Experimental results

formula	melting point (lab-measured) [K]
HfC (Fm-3m, rock salt (B1), maximum over the carbon-deficient composition range)	4200
Ag2S (α, fcc anion sublattice)	1115
Cs2S2O7	728
TaN (cubic)	3360
NaBr (Fm-3m, NaCl type)	1013
Ta	3271
Ca3MgSi2O8 (monoclinic, incongruent)	1845
Ni3S2 (β)	1062
PbSnF4	663
K2ZnCl4	719
Sc	1795
Ni3Sn2	1537
CuFeS2 (I-42d, chalcopyrite, contradictory reports, other value 1150 K)	1120
Mg3(PO4)2 (powder)	1621
ZrC	3790
MnP	1420